Sn (373 K) by measurement -> thermal conductivity 62.3 W/(m K)
Si3N4 (ceramic, hot-pressed 1900 °C, no additive, 298 K) by measurement -> thermal conductivity 28 W/(m K)
KF (273 K) by measurement -> thermal conductivity 7.07 W/(m K)
Cu (173 K) by measurement -> thermal conductivity 407 W/(m K)